Reported measurements

- AlAs (300 K): heat capacity (experimental) 43.2 J/(mol K)
- Mg (mean over range, 273 to 373 K): heat capacity (experimental) 25.23 J/(mol K)
- BaUO4 (300 K): heat capacity (experimental) 137 J/(mol K)
- K2S4O6 (298 K): heat capacity (experimental) 230.79 J/(mol K)
- CaSO4 (anhydrite, natural mineral, 295.7 K): heat capacity (experimental) 99.36 J/(mol K)
- Y3Al5O12 (garnet, Er-doped): heat capacity (experimental) 350 J/(mol K)
- Fe (293 K): heat capacity (experimental) 24.5 J/(mol K)
- S (monoclinic, 298 K): heat capacity (experimental) 23.22 J/(mol K)
- C (Fd-3m, diamond, type Ia): heat capacity (experimental) 6.31 J/(mol K)
- CuS (298 K): heat capacity (experimental) 47.8 J/(mol K)
- SiO2 (298 K): heat capacity (experimental) 44.48 J/(mol K)
- Th (298 K): heat capacity (experimental) 27.3 J/(mol K)
- ZnO (P63mc, zincite, 298 K): heat capacity (experimental) 40.25 J/(mol K)
- Ta (mean over 0 to 100 °C, 273 to 373 K): heat capacity (experimental) 25.3 J/(mol K)
- MnBr2 (298 K): heat capacity (experimental) 75.31 J/(mol K)
- Y2O3 (273 to 373 K): heat capacity (experimental) 96.95 J/(mol K)
- Ru (P63/mmc, hcp): heat capacity (experimental) 24.6 J/(mol K)
- NH4H2PO4 (298 K): heat capacity (experimental) 142.26 J/(mol K)
- Fe2O3 (hematite, mean over range, 289 to 368 K): heat capacity (experimental) 116.4 J/(mol K)
- Ru (298.15 K): heat capacity (experimental) 24.05 J/(mol K)
- Fe (298 K): heat capacity (experimental) 24.96 J/(mol K)
- SnO2 (298.15 K): heat capacity (experimental) 52.63 J/(mol K)
- BeO (ceramic, 99.5% BeO, 300 K): heat capacity (experimental) 26 J/(mol K)
- SrBr2(H2O)6 (298.15 K): heat capacity (experimental) 343.2 J/(mol K)